Laboratory data

compound	transition pressure (lab-measured) [GPa]
AgNO3 (I-II phase boundary, 330 K)	0.88
Li (to cI16 (printed c16), 300 K)	48
P (orthorhombic, to rhombohedral; sluggish, pressure of equal phase fractions, 298 K)	5.5
AmTe (Fm-3m, NaCl type, to CsCl structure)	14.4
Ga (I4/mmm, tI2 (In type), to fcc (cF4, Cu type), 298 K)	120
AlN (P63mc, ceramic, wurtzite, approximate, under shock loading; to inferred sodium chloride structure)	20
Tb (volume-collapse transition to low-symmetry high-pressure structure)	53
LaSb (Fm-3m, NaCl type, to tP2-MnHg type, 298 K)	11